Experiments find that UAlRu (P-62m) has a unit cell of c = 4.029 Å.

Experiments find that Pb1.22Bi1.78S3.69Cl0.22Se0.09 (chlorine-bearing galenobismutite, orthorhombic) has a unit cell of a = 11.856 Å, b = 14.687 Å, c = 4.092 Å.

Experiment gives Pu13Zn58 (hexagonal subcell) a unit cell of a = 14.43 Å, c = 14.14 Å.

Experiment gives Ca4Mn6Si4O16(OH)8(H2O)18 (kittatinnyite) a unit cell of a = 6.498 Å, c = 22.78 Å.

Experiments find that MoS2 (1T) has a unit cell of a = 3.19 Å, c = 5.945 Å.

Experiments find that KTaO3 (cubic perovskite, 298 K) has a unit cell of a = 3.99 Å.

Experiment gives NH4OsO3N (orthorhombic) a unit cell of a = 5.551 Å, b = 8.572 Å, c = 13.567 Å.

Experiment gives Mg2(OH)3Cl(H2O)4 (triclinic cell) a unit cell of a = 8.65 Å, b = 6.27 Å, c = 7.43 Å.

Experiment gives Ti0.8Rh0.2 (Im-3m, bcc (βTi)) a unit cell of a = 3.178 Å.

Experiment gives Nb3Sn (Pm-3n, β-W type, sintered at 1190 C) a unit cell of a = 5.29 Å.

Experiment gives Tl0.3MoO3 (blue bronze) a unit cell of a = 18.543 Å.

Experiments find that CsCeSiS4 (orthorhombic) has a unit cell of a = 17.874 Å, b = 6.741 Å, c = 6.473 Å.

Experiments find that Np (orthorhombic) has a unit cell of a = 4.72 Å, b = 6.66 Å, c = 4.89 Å.

Experiments find that EuO (Fm-3m, 298.15 K) has a unit cell of a = 5.144 Å.

Experiments find that CdNd2Se4 (I-43d, Th3P4 type) has a unit cell of a = 8.93 Å.

Experiment gives Ru0.5Ni0.5Sb3 (skutterudite) a unit cell of a = 9.178 Å.

Experiments find that TaB2 (hexagonal) has a unit cell of a = 3.078 Å.

Experiment gives AlPt2 (powder, Co2Si type, high-temperature phase) a unit cell of a = 5.401 Å, b = 4.055 Å, c = 7.899 Å.

Experiments find that CsCr0.96Al0.04F4 (P-62m, powder, 298 K) has a unit cell of a = 9.601 Å, c = 3.836 Å.

Experiment gives AlF3 (R-3, D0_14) a unit cell of a = 4.925 Å, c = 12.447 Å.

Experiments find that K2PbCo(NO2)6 (J2_1 or related) has a unit cell of a = 10.4 Å.

Experiment gives Bi2Se3 (R-3m, film, nearly stoichiometric film on InP(111), Bi2Se5 target, 298 K) a unit cell of c = 28.25 Å.

Experiments find that Ge (α (cubic)) has a unit cell of a = 5.657 Å.

Experiment gives La2S3 (I41/acd, β) a unit cell of a = 15.65 Å.